Laboratory data

formula	refractive index (measured)
Gd2SiO5 (at 440 nm, Ce-doped)	1.9
TeO2 (at 671 nm, tellurite, greatest principal value)	2.4
ZnS (P63mc, at 625 nm, wurtzite, along c)	2.4
Ag (at 550 nm, bulk metal)	0.055
Zn2AsO4(OH) (at 589 nm, paradamite, middle principal value)	1.8
Al6B2O12 (at 589 nm, orthorhombic, greatest principal value)	1.6
Na2Al2Si3O10(H2O)2 (at 589 nm, natrolite, mean refractive index)	1.5
GdF3 (film, at 248 nm)	1.6
KTa0.65Nb0.35O3 (tetragonal perovskite, along c)	2.3
MnAlCl5 (at 589 nm, least principal value)	1.7
Na2GeO3 (Cmc21, at 589 nm, orthorhombic)	1.6
NdAl3(BO3)4 (R32, huntite, along c)	1.7